Laboratory data

Q: What melting point has been measured for Al6Si2O13?
A: 2120 K.

Q: What melting point has been measured for HfB?
A: 2370 K.

Q: What melting point has been measured for NH4Cl (solid, above 612 K, where dissociation pressure reaches 1 atm)?
A: 793 K.

Q: What melting point has been measured for SiI4?
A: 394 K.

Q: What melting point has been measured for ThS (average value)?
A: 2700 K.

Task: give the experimental result for Ta2C (β).
Answer: melting point 3600 K

Q: What melting point has been measured for Sb2Te3?
A: 893 K.

Q: What melting point has been measured for TeF6?
A: 235 K.

Task: give the experimental result for Cr2O3 (approximate).
Answer: melting point 2540 K

Task: give the experimental result for BaTiO3.
Answer: melting point 1890 K

Q: What melting point has been measured for CdS (P63mc, wurtzite, under 4 atm vapour pressure)?
A: 1740 K.

Q: What melting point has been measured for Fe2SiO4 (Pnma, olivine)?
A: 1490 K.

Q: What melting point has been measured for LiGaSe2?
A: 1120 K.

Q: What melting point has been measured for Al2O3 (ceramic, 99+% alumina)?
A: 2320 K.

Q: What melting point has been measured for Ni (approximate, commercial purity)?
A: 1710 K.

Q: What melting point has been measured for AgI (α (AgI-I, B23))?
A: 828 K.

Task: give the experimental result for CaBr2(H2O)6.
Answer: melting point 311 K

Q: What melting point has been measured for CuCl?
A: 703 K.

Q: What melting point has been measured for PH3 (I)?
A: 139 K.

Q: What melting point has been measured for MgSiO3 (enstatite, incongruent)?
A: 1830 K.

Q: What melting point has been measured for Be2SiO4 (phenacite)?
A: 1830 K.

Task: give the experimental result for BaSO4.
Answer: melting point 1860 K

Task: give the experimental result for SnTe.
Answer: melting point 1080 K

Task: give the experimental result for Cs3Sb (Fm-3m, cubic).
Answer: melting point 998 K